By experiment, one obtains for Al2Te3 (hexagonal, approximate) a melting point of 895 °C. By experiment, one obtains for Cs2LiCl3 (incongruent) a melting point of 382 °C. Measurements on Rb3UF7 yield a melting point of 995 °C. Measurements on W yield a melting point of 3420 °C. By experiment, one obtains for CaCO3 (under CO2 pressure above the decomposition pressure) a melting point of 1289 °C. Measurements on Np yield a melting point of 630 °C. By experiment, one obtains for Sn (white) a melting point of 231.93 °C. Measurements on Th yield a melting point of 1753 °C. By experiment, one obtains for ZnCl2 a melting point of 325 °C. By experiment, one obtains for B4C a melting point of 2425 °C. Measurements on YbBr2 (CaCl2 type) yield a melting point of 673 °C. By experiment, one obtains for Al (99.99% pure, approximate) a melting point of 660 °C. By experiment, one obtains for Tl2O (rhombohedral) a melting point of 596 °C. By experiment, one obtains for SO3 (asbestos-like, unstable) a melting point of 32.5 °C. Measurements on KAuCl4 yield a melting point of 357 °C. By experiment, one obtains for Sn9S2Br14 (incongruent) a melting point of 250 °C.